{"formula": "LaF3 (at 253.65 nm, in the basal plane)", "source": "measured", "refractive index": 1.6559}
{"formula": "Al2O3 (R-3c, at 10000 nm, sapphire, in the basal plane)", "source": "measured", "refractive index": 0.92}
{"formula": "Pb2(CO3)Cl2 (at 589 nm, phosgenite, in the basal plane)", "source": "measured", "refractive index": 2.1181}
{"formula": "La7Na3Ti12O36 (at 2.2e+06 nm, millimetre-wave)", "source": "measured", "refractive index": 9.3}
{"formula": "Si (amorphous, at 632.8 nm)", "source": "measured", "refractive index": 4.206}
{"formula": "Al4SiO8 (at 486.1 nm, mullite, least principal value)", "source": "measured", "refractive index": 1.6546}
{"formula": "Mg2MnO2(BO3) (C2/m, at 589 nm, pinakiolite, least principal value)", "source": "measured", "refractive index": 1.908}
{"formula": "Ca2F2CO3 (at 589 nm, brenkite, greatest principal value)", "source": "measured", "refractive index": 1.593}
{"formula": "CaCO3 (at 200 nm, in the basal plane)", "source": "measured", "refractive index": 1.9028}
{"formula": "ZnS (at 10600 nm, hexagonal (alpha-ZnS))", "source": "measured", "refractive index": 2.2}
{"formula": "CaCO3 (Pnma, at 480 nm, aragonite, middle principal value, 291 K)", "source": "measured", "refractive index": 1.691}
{"formula": "AlPO4 (P3121, at 589 nm, berlinite, synthetic, along c)", "source": "measured", "refractive index": 1.53}
{"formula": "Pb(Zn0.3333Nb0.6667)0.88Ti0.12O3 (tetragonal 4mm, along c)", "source": "measured", "refractive index": 2.57}
{"formula": "CaMnSi2O6 (C2/c, at 589 nm, johannsenite, middle principal value)", "source": "measured", "refractive index": 1.708}
{"formula": "NaAlSi3O8 (at 589 nm, albite, mean of the principal indices)", "source": "measured", "refractive index": 1.52}
{"formula": "BeO (at 589 nm)", "source": "measured", "refractive index": 1.724}